Laboratory data

| composition | melting point [°C], lab-measured |
|---|---|
| USi (orthorhombic) | 1580 |
| Al(NO3)3(H2O)9 | 70 |
| WC | 2860 |
| GaAs (F-43m, sphalerite type, under pressure) | 1240 |
| SO3 | 15 |
| Mn2Nb | 1480 |
| Hg2PbS2I2 (tetragonal, congruent) | 395 |
| AuMg | 1160 |
| In | 157 |
| NiSb (hexagonal) | 1150 |
| Yb3Ge7Te2 (congruent) | 960 |
| VO | 1700 |